Values from experiment

Task: give the experimental result for W2B5 (Mo2B5 type, hexagonal D8h, nominal formula, boron-deficient W2B5-x, 298 K).
Answer: formation enthalpy -192.5 kJ/mol

Q: What formation enthalpy has been measured for FeSO4 (orthorhombic)?
A: -928 kJ/mol.

Task: give the experimental result for AlF3 (298 K).
Answer: formation enthalpy -1504 kJ/mol

Task: give the experimental result for Nb2O5 (Ta2O5 type, 298 K).
Answer: formation enthalpy -1904 kJ/mol